{"formula": "Ta3Cl5O2 (powder, orthorhombic)", "source": "experimental", "unit cell": "a = 7.903 Å, b = 14.39 Å, c = 6.587 Å"}
{"formula": "Rb2Li14Tb3O14", "source": "experimental", "unit cell": "a = 12.831 Å, b = 7.909 Å, c = 7.369 Å"}
{"formula": "K2CO3", "source": "experimental", "unit cell": "a = 5.64 Å, b = 9.831 Å, c = 6.834 Å"}
{"formula": "Ca5(PO4)3Cl (chlorapatite, monoclinic, P2_1/a setting)", "source": "experimental", "unit cell": "a = 19.21 Å, b = 6.785 Å, c = 9.605 Å"}